Al2O3 (polycrystal, Nextel 610 alumina fiber) | experimental | Young's modulus 380 GPa
BN (ceramic, hot-pressed, perpendicular orientation, 573 K) | experimental | Young's modulus 23.9 GPa